[lab-measured] NH4Cl (solid, derived from conductivity activation enthalpies): Schottky defect formation energy = 48 kcal/mol
[lab-measured] CsI: Schottky defect formation energy = 43.8 kcal/mol
[lab-measured] AgBr: Schottky defect formation energy = 36 kcal/mol
[lab-measured] LiCl: Schottky defect formation energy = 51 kcal/mol